Reported measurements

composition & method & bond length [Å] \\
\hline
Nb3Cl8 (within Nb3 triangle, for Nb-Nb) & experiment & 2.81 \\
NiSO4 (Cmcm, NiSO4 type, mean of six in MeO6 octahedron, for Ni-O) & experiment & 2.04 \\
Cd2P2O7 (P-1, mean over six-coordinated metal site, for Cd-O, 298 K) & experiment & 2.31 \\
Ni2SiO4 (Pnma, olivine, mean of SiO4 tetrahedron, for Si-O) & experiment & 1.64 \\
CaMg(CO3)2 (R-3, dolomite, six equal cation-anion distances, for Ca-O) & experiment & 2.381 \\
FePTa4 (P4/mcc, Nb4CoSi type, for Ta-Fe) & experiment & 2.61 \\
NH4Br (CsCl type, low-temperature form, for N-Br) & experiment & 3.51 \\
NaBr (Fm-3m, NaCl structure, for Na-Br, 298 K) & experiment & 2.9865 \\
FePTa4 (P4/mcc, Nb4CoSi type, for Ta-P) & experiment & 2.6 \\
MoSi2 (tetragonal, for Mo-Si) & experiment & 2.62 \\
Zr (P63/mmc, A3 (hcp), shorter of two near-neighbour distances, for Zr-Zr, 298 K) & experiment & 3.179 \\
La (Fm-3m, fcc, for La-La) & experiment & 3.74 \\
Na (Im-3m, bcc, for Na-Na, 5 K) & experiment & 3.659 \\
Fe3S4 (Fd-3m, powder, greigite, octahedral site, for Fe-S) & experiment & 2.47 \\
NaAlSi3O8 (low albite, mean over T1O tetrahedron, Ramona, for Al-O) & experiment & 1.746 \\
GaS (β, for Ga-S) & experiment & 2.33 \\
AuCl3 (monoclinic, terminal Cl, for Au-Cl) & experiment & 2.25 \\
MgAl2O4 (spinel, average metal-oxygen distance, for Al-O) & experiment & 1.91 \\
MoO2.4F0.6 (Pm-3m, ReO3 type, O site shared by O and F, for Mo-O) & experiment & 1.921 \\
Na2Ca14Si22Al2O58(OH)8(H2O)6 (reyerite, average over Ca coordination polyhedra, for Ca-O) & experiment & 2.432 \\
Ag3NSeO3 (R3c, α, for Ag-N) & experiment & 2.16 \\
BiI3 (six equal bonds, for Bi-I) & experiment & 3.07 \\
CoSb3 (skutterudite, longer edge of Sb4 rectangle, for Sb-Sb) & experiment & 2.98 \\
C (for C-C) & experiment & 1.54 \\
P (black, for P-P) & experiment & 2.23 \\
Eu2SiO4 (β-Ca2SiO4 type, mean over 8-coordinated Eu site, for Eu-O) & experiment & 2.62 \\
MnS2 (Pa-3, pyrite, for Mn-S) & experiment & 2.6 \\
S (Fddd, α, orthorhombic S8, mean within S8 ring, for S-S) & experiment & 2.06 \\
SiC (β, for Si-C) & experiment & 1.887 \\
Cs2SnCl6 (cubic, for Sn-Cl) & experiment & 2.43 \\
SrO (Fm-3m, NaCl type, for Sr-O) & experiment & 2.58 \\
K2NaMnF6 (tetragonally distorted K2NaAlF6 type, two long bonds of elongated octahedron, for Mn-F) & experiment & 2.06 \\